Values from experiment

According to lab measurements, HfC has a Seebeck coefficient of -11.1 μV/K.
In the laboratory, UAsTe (UGeTe type, along c, 298 K) shows a Seebeck coefficient of 3 μV/K.
According to lab measurements, Cu2ZnSn0.85In0.15Se4 (polycrystal, 6e+20 carriers per cm³, sintered bulk) has a Seebeck coefficient of 75 μV/K.
In the laboratory, Cu0.83Pd0.17 (Fm-3m, disordered fcc (A1), 298 K) shows a Seebeck coefficient of 1 μV/K.
In the laboratory, La (older Pb reference scale, 200 K) shows a Seebeck coefficient of 0.7 μV/K.
In the laboratory, VAl11 shows a Seebeck coefficient of -0.3 μV/K.
According to lab measurements, Cu3YTe3 (P-3, 2.3e+20 carriers per cm³, trigonal) has a Seebeck coefficient of 350 μV/K.
According to lab measurements, Ce0.5La0.5Cu2.05Si2 (maximum of S(T), 150 K) has a Seebeck coefficient of 35 μV/K.